ZnO (298.15 K) | experimental | standard entropy 43.64 J/(mol K)
CrN (298 K) | experimental | standard entropy 37.7 J/(mol K)
HgBr2 (orthorhombic) | experimental | standard entropy 180 J/(mol K)
RbI (cubic, 298 K) | experimental | standard entropy 118 J/(mol K)